Laboratory data

Measurements on Al2O3 (at 690.72 nm, in the basal plane, 297 K) yield a refractive index of 1.7635. By experiment, one obtains for CaF2 (at 1529.5 nm, 293 K) a refractive index of 1.4262. By experiment, one obtains for Al2O3 (at 404.66 nm, along c, 297 K) a refractive index of 1.7772. By experiment, one obtains for LiAlSi2O6 (at 589 nm, γ-spodumene (β-quartz type), flux grown, slightly silica-deficient, 0.4-0.5 wt.% V, greatest principal value) a refractive index of 1.527. Measurements on Na25BaY2(CO3)11(HCO3)4(SO4)2F2Cl (P63/m, at 589 nm, mineevite-(Y), along c) yield a refractive index of 1.51. By experiment, one obtains for Yb2O3 (film, at 700 nm) a refractive index of 1.92. By experiment, one obtains for Ca2Cu(B(OH)4)2(OH)4 (P-1, at 589 nm, henmilite, least principal value) a refractive index of 1.585. Measurements on B2O3 (at 589 nm, hexagonal) yield a refractive index of 1.648. Measurements on MnO(OH) (manganite, least principal value) yield a refractive index of 2.24. Measurements on PbSbO2Cl (at 671 nm, nadorite, greatest principal value) yield a refractive index of 2.4. Measurements on Be (film, at 435.8 nm, evaporated film, possibly containing oxide or nitride) yield a refractive index of 2.56. By experiment, one obtains for GaAs (F-43m, at 827 nm, zincblende) a refractive index of 3.666. By experiment, one obtains for Ca11(SiO4)4O2S (I-4m2, at 589 nm, jasmundite, along c) a refractive index of 1.728. Measurements on SrTiO3 (at 633 nm, cubic perovskite, 298 K) yield a refractive index of 2.38. Measurements on TiO2 (at 435.8 nm, 298 K) yield a refractive index of 2.853. By experiment, one obtains for Al2SiO5 (at 589 nm, sillimanite (fibrolite), least principal value) a refractive index of 1.658. By experiment, one obtains for LiB3O5 (at 632.8 nm, middle principal value) a refractive index of 1.6014. By experiment, one obtains for SiO2 (at 589 nm, cristobalite) a refractive index of 1.49. Measurements on MgF2 (high-frequency electronic limit, n infinity, in the basal plane) yield a refractive index of 1.3734. By experiment, one obtains for Mg3Fe4Si8O22F2 (at 589 nm, least principal value) a refractive index of 1.625. Measurements on LiNbO3 (R3c, at 420 nm, 0.5 wt% MgO added, along c, 298 K) yield a refractive index of 2.3038. Measurements on Na2Ti2Si2O9 (Pbcn, at 589 nm, lorenzenite, middle principal value) yield a refractive index of 2.01. Measurements on LiAlSi2O6 (at 589 nm, spodumene, single representative index of anisotropic mineral) yield a refractive index of 1.66. By experiment, one obtains for NaAl8V10O38(H2O)30 (P2/m, at 589 nm, vanalite, least principal value) a refractive index of 1.71. Measurements on NaBaPO4(H2O)9 (at 589 nm, nabaphite) yield a refractive index of 1.504. By experiment, one obtains for K2Ni(SO4)2(H2O)6 (at 434 nm, least principal value) a refractive index of 1.4933. By experiment, one obtains for Zr0.88Y0.24O2.12 (at 650 nm, ZrO2 with 12 mol% Y2O3, 298 K) a refractive index of 2.15. By experiment, one obtains for BaCO3 (at 589 nm, rhombic, middle principal value) a refractive index of 1.676. By experiment, one obtains for CaCO3 (at 589 nm, orthorhombic, least principal value, 298 K) a refractive index of 1.53. Measurements on Cs2Ce(SO4)3(H2O)2 (greatest principal value) yield a refractive index of 1.638. Measurements on KCr(SO4)2(H2O)12 (at 589 nm, cubic, 298 K) yield a refractive index of 1.4814. By experiment, one obtains for AgCl (wavelength not stated; infrared window material) a refractive index of 2.